Experiment gives RbCl (Pm-3m, CsCl structure, high-pressure phase, equation-of-state fit extrapolated to zero pressure) a pressure derivative of the bulk modulus of 5.37.
Experiment gives MgO (Fm-3m, periclase, isothermal) a pressure derivative of the bulk modulus of 4.13.
Experiment gives NiO (bunsenite, isothermal) a pressure derivative of the bulk modulus of 4.1.
Experiments find that Fe3C (Pnma, cementite, orthorhombic, ferromagnetic, from 0-31 GPa thermal compression fit, 300 K) has a pressure derivative of the bulk modulus of 4.5.
Experiment gives CdF2 (Fm-3m, fluorite, adiabatic modulus, 295 K) a pressure derivative of the bulk modulus of 6.05.
Experiment gives Fe (300 K) a pressure derivative of the bulk modulus of 5.293.
Experiment gives KMgF3 (Pm-3m, cubic perovskite, adiabatic modulus, isothermal pressure derivative, 298 K) a pressure derivative of the bulk modulus of 5.01.
Experiment gives InAs (4-coordinated) a pressure derivative of the bulk modulus of 6.8.
Experiment gives Al2O3 (corundum, adiabatic) a pressure derivative of the bulk modulus of 4.3.
Experiments find that MgF2 (P42/mnm, rutile type) has a pressure derivative of the bulk modulus of 4.2.
Experiments find that GaAs has a pressure derivative of the bulk modulus of 4.6.
Experiments find that MnTe2 (Pnnm, marcasite) has a pressure derivative of the bulk modulus of 4.